Laboratory data

Mo (bcc, 298 K) was studied experimentally, and its Poisson's ratio equals 0.32.

As measured, InP (F-43m, zincblende, transverse strain along [001], derived from measured elastic constants, along [010], 300 K) is found to have a Poisson's ratio of 0.36.